Reported measurements

formula & method & refractive index \\
\hline
KH2PO4 (in the basal plane) & experiment & 1.513 \\